Laboratory data

Task: give the experimental result for TiN (CVD coating material, 298 K).
Answer: linear thermal expansion coefficient 9.5 10⁻⁶/K

Task: give the experimental result for CuInSe2 (I-42d, chalcopyrite, along c).
Answer: linear thermal expansion coefficient 8 10⁻⁶/K

Task: give the experimental result for KNiF3 (cubic, from smoothed lattice parameters, 275.3 K).
Answer: linear thermal expansion coefficient 16.8 10⁻⁶/K

Q: What linear thermal expansion coefficient has been measured for Be (polycrystal, 298 to 373 K)?
A: 11.2 10⁻⁶/K.

Task: give the experimental result for SiO2 (amorphous, fused silica, mean).
Answer: linear thermal expansion coefficient 0.55 10⁻⁶/K

Task: give the experimental result for La0.6Sr0.4CoO3 (perovskite, oxygen-deficient).
Answer: linear thermal expansion coefficient 23 10⁻⁶/K

Q: What linear thermal expansion coefficient has been measured for SiO2 (crystalline SiO2, along c, 473 K)?
A: 10.4 10⁻⁶/K.

Q: What linear thermal expansion coefficient has been measured for Al2SiO5 (andalusite, along a, 298 to 1273 K)?
A: 13.1 10⁻⁶/K.

Q: What linear thermal expansion coefficient has been measured for MgAl2O4 (Fd-3m, spinel, 313 K)?
A: 5.93 10⁻⁶/K.

Task: give the experimental result for AlN (ceramic, typical sintered substrate with sintering additives, 298 to 473 K).
Answer: linear thermal expansion coefficient 4 10⁻⁶/K

Q: What linear thermal expansion coefficient has been measured for Sr0.7Nd0.3Al0.35Nb0.35Ga0.3O3 (cubic perovskite, 300 K)?
A: 10.8 10⁻⁶/K.

Task: give the experimental result for LaMnO3 (in air, oxygen content 3-δ, 280 to 1100 K).
Answer: linear thermal expansion coefficient 11.8 10⁻⁶/K

Q: What linear thermal expansion coefficient has been measured for Cu (purity >99.5%, 293 to 873 K)?
A: 18 10⁻⁶/K.

Task: give the experimental result for Pr (850 K).
Answer: linear thermal expansion coefficient 7.8 10⁻⁶/K

Q: What linear thermal expansion coefficient has been measured for TiN (Fm-3m, rock salt)?
A: 10.5 10⁻⁶/K.

Task: give the experimental result for Zn (commercial purity, typical value, 298 K).
Answer: linear thermal expansion coefficient 32.5 10⁻⁶/K

Task: give the experimental result for Ni3Al (293 to 1273 K).
Answer: linear thermal expansion coefficient 15.1 10⁻⁶/K

Q: What linear thermal expansion coefficient has been measured for NaCrSi2O6 (ureyite, d100 spacing, along a*, 297 to 873 K)?
A: 6.9 10⁻⁶/K.

Q: What linear thermal expansion coefficient has been measured for SiO2 (amorphous, 99.9% purity)?
A: 0.55 10⁻⁶/K.

Q: What linear thermal expansion coefficient has been measured for U (orthorhombic, along c)?
A: 22 10⁻⁶/K.

Q: What linear thermal expansion coefficient has been measured for SrCO3 (strontianite, along b, 300 K)?
A: 12.1 10⁻⁶/K.

Q: What linear thermal expansion coefficient has been measured for HfO2 (293 K)?
A: 3.8 10⁻⁶/K.

Task: give the experimental result for ThO2 (fcc).
Answer: linear thermal expansion coefficient 10 10⁻⁶/K

Q: What linear thermal expansion coefficient has been measured for CaTiO3?
A: 10.8 10⁻⁶/K.

Task: give the experimental result for Ir0.748Os0.252 (polycrystal, 1482 K).
Answer: linear thermal expansion coefficient 7.36 10⁻⁶/K

Task: give the experimental result for Al2O3 (in the basal plane, 473 K).
Answer: linear thermal expansion coefficient 7.4 10⁻⁶/K

Q: What linear thermal expansion coefficient has been measured for Nb3Sn (100 K)?
A: 6.2 10⁻⁶/K.

Task: give the experimental result for Br (solid, along a, 200 K).
Answer: linear thermal expansion coefficient 133.1 10⁻⁶/K

Task: give the experimental result for Ni (film, electrodeposited, Watts bath, 293 to 1273 K).
Answer: linear thermal expansion coefficient 17.2 10⁻⁶/K

Task: give the experimental result for Gd3Ga5O12 (Ia-3d, garnet, Nd-doped laser crystal).
Answer: linear thermal expansion coefficient 8 10⁻⁶/K

Q: What linear thermal expansion coefficient has been measured for InSb (F-43m, zincblende, 70 K)?
A: 0.89 10⁻⁶/K.

Task: give the experimental result for Ba0.5Sr0.5Zn0.2Fe0.8O3 (oxygen content 3-delta).
Answer: linear thermal expansion coefficient 16.5 10⁻⁶/K